Reported measurements

- Er2PtSi3 (Fddd, polycrystal, Ba2LiSi3 type, re-enters spin-glass state at 2.4 K): Néel temperature (experimental) 5.4 K
- Mn3Ag0.8Co0.2N (Pm-3m, polycrystal, antiperovskite): Néel temperature (experimental) 321 K
- CoO (fcc): Néel temperature (experimental) 293 K
- YbBa2Cu3O7 (rare-earth sublattice ordering): Néel temperature (experimental) 0.35 K
- DyMnSi (P4/nmm, PbFCl type): Néel temperature (experimental) 30 K
- Ba2CaOsO6 (Fm-3m, double perovskite): Néel temperature (experimental) 48 K
- NdMnO3 (Pnma, perovskite): Néel temperature (experimental) 78 K
- Cr0.404Co0.678Sb: Néel temperature (experimental) 150 K
- CrAs (Pnma, MnP type, double-helical magnetic order): Néel temperature (experimental) 250 K
- Fe2GeO4 (Fd-3m, spinel): Néel temperature (experimental) 10 K
- TiCl2: Néel temperature (experimental) 85 K
- MnCO3: Néel temperature (experimental) 32 K
- MnS (F-43m, β, zincblende): Néel temperature (experimental) 100 K
- MnSi (P213, B20, onset of long-wavelength helical order): Néel temperature (experimental) 30 K
- Tb (P63/mmc, hcp, antiferromagnetic between 218 and 230 K, weak field): Néel temperature (experimental) 230 K
- Fe0.70Ni0.15Cr0.15: Néel temperature (experimental) 21 K